Experimental results

VC (face-centred cubic) was studied experimentally, and its Vickers hardness equals 2750 kgf/mm².
As measured, Ti is found to have a Vickers hardness of 120 kgf/mm².